Reported measurements

- Pb: Young's modulus (experimental) 14.7 GPa
- Pd (polycrystal): Young's modulus (experimental) 115.2 GPa
- TiB2 (polycrystal, fibre): Young's modulus (experimental) 520 GPa
- ((Fe0.7Co0.3)0.75B0.2Si0.05)96Nb4 (amorphous): Young's modulus (experimental) 210 GPa
- TaB2 (hexagonal): Young's modulus (experimental) 550 GPa
- Si3N4 (ceramic): Young's modulus (experimental) 305 GPa
- Fe (polycrystal, commercially pure iron, 293 K): Young's modulus (experimental) 221.73 GPa
- TiB (whisker): Young's modulus (experimental) 467 GPa
- Al2O3 (α, 293 K): Young's modulus (experimental) 372 GPa
- Al (99.99%, annealed): Young's modulus (experimental) 72 GPa
- (Y2O3)0.03(ZrO2)0.97 (ceramic, tetragonal, 298 K): Young's modulus (experimental) 214 GPa
- W (873 K): Young's modulus (experimental) 379 GPa
- SiO2 (amorphous, 293 K): Young's modulus (experimental) 70 GPa
- Ba6Y2Al4O15 (ceramic): Young's modulus (experimental) 132.7 GPa
- Ba0.95Ca0.05TiO3 (ceramic, composition converted from mass percent): Young's modulus (experimental) 122 GPa
- TiSi2 (orthorhombic): Young's modulus (experimental) 255.6 GPa